Measurements on CdLi2(PO3)4 (Pnam setting) yield a unit cell of a = 9.495 Å, b = 10.15 Å, c = 9.375 Å. Measurements on Ge3.25Sn1.10Sb1.10Te6 (trigonal) yield a unit cell of a = 4.28 Å, c = 20.966 Å. Measurements on Tl0.5TaS2 (powder, possible hexagonal cell) yield a unit cell of a = 3.33 Å, c = 8.08 Å. Measurements on YH2 (Fm-3m, fluorite type) yield a unit cell of a = 5.199 Å. By experiment, one obtains for Tl2Ba2CuO6 (Tl-2201) a unit cell of a = 3.87 Å, c = 23.1 Å. By experiment, one obtains for NH4F (hP4) a unit cell of a = 4.44 Å. Measurements on YIrGe2 (YIrGe2 type) yield a unit cell of a = 4.264 Å, b = 15.978 Å, c = 8.813 Å. Measurements on Ce0.605Th0.395 (293 K) yield a unit cell of a = 5.111 Å. By experiment, one obtains for Al2S3 a unit cell of a = 6.423 Å, c = 17.83 Å. By experiment, one obtains for Ba(Y0.5Re0.5)O3 (perovskite, (NH4)3FeF6 structure) a unit cell of a = 8.372 Å. By experiment, one obtains for Ca2FeCoO5 (brownmillerite) a unit cell of a = 5.365 Å, b = 11.1 Å, c = 14.798 Å. By experiment, one obtains for AgMo6S8 (rhombohedral Chevrel phase) a unit cell of a = 9.307 Å, c = 10.832 Å. By experiment, one obtains for CaFeBP2O7(OH)3 (monoclinic) a unit cell of a = 10.233 Å, b = 8.239 Å, c = 9.159 Å. By experiment, one obtains for PbSc0.5Ta0.5O3 (perovskite, 298 K) a unit cell of a = 4.072 Å. Measurements on HgO (montroydite) yield a unit cell of a = 5.52 Å, b = 6.61 Å, c = 3.52 Å. Measurements on AgI (Im-3m, α, 433 K) yield a unit cell of a = 5.067 Å. Measurements on Li4UO5 (I4/m, tetragonal) yield a unit cell of a = 6.721 Å, c = 4.451 Å. Measurements on Cu2(PO4)(OH) (libethenite) yield a unit cell of a = 8.08 Å, b = 8.43 Å, c = 5.9 Å. Measurements on La0.8Ca0.2Cr0.87Co0.1Cu0.03O3 (powder, orthorhombic perovskite) yield a unit cell of a = 5.484 Å, b = 7.769 Å, c = 5.511 Å. By experiment, one obtains for NiSbS (ullmannite) a unit cell of a = 5.91 Å. By experiment, one obtains for ZnTe (cubic, 298 K) a unit cell of a = 6.101 Å. Measurements on Mg(UO2)2(PO4)2(H2O)10 (saléeite) yield a unit cell of a = 7.02 Å, c = 19.81 Å. Measurements on Al3Zr (Pm-3m, L1_2) yield a unit cell of a = 4.08 Å. By experiment, one obtains for Fe (powder) a unit cell of a = 2.869 Å.